Measured properties

compound & method & longitudinal speed of sound [km/s] \\
\hline
TiO2 (P42/mnm, rutile, along [110]) & experiment & 9.899 \\
SiO2 (β-quartz, Hill average from single-crystal constants, 1000 K) & experiment & 6.964 \\